CsPbBr3 (film, orthorhombic perovskite) was studied experimentally, and its unit cell equals a = 8.205 Å, b = 11.694 Å, c = 8.268 Å. Hf5Sb3Ni (P63/mcm, Hf5Sn3Cu type) was studied experimentally, and its unit cell equals a = 8.469 Å, c = 5.715 Å.